Values from experiment

Experiments find that Mg2Si2O6 (enstatite (orthopyroxene), 0-12 mol% Fe silicate) has a unit cell of a = 18.22 Å, b = 8.81 Å, c = 5.21 Å. Experiments find that Fe0.25Co0.75 (Im-3m, A2 (bcc), solubility limit) has a unit cell of a = 2.841 Å. Experiments find that Zn3(VO4)2 (β) has a unit cell of a = 9.8 Å, b = 8.34 Å, c = 10.27 Å. Experiments find that Ag0.93Cu1.07S (II, hexagonal, 373 K) has a unit cell of a = 4.138 Å, c = 7.105 Å. Experiment gives Ag2O (Pn-3m, C3 (cuprite type)) a unit cell of a = 4.73 Å. Experiment gives V74.9La0.1Si25 (Pm-3n, Cr3Si type, solid solution saturated at 800 C) a unit cell of a = 4.727 Å. Experiments find that SmFe10.8Ti1.2 (I4/mmm, ThMn12 type) has a unit cell of a = 8.561 Å, c = 4.792 Å. Experiment gives Na2SO4 (orthorhombic Pnna, high-temperature phase, stable 185 to 241 C) a unit cell of a = 5.59 Å, b = 8.93 Å, c = 6.98 Å.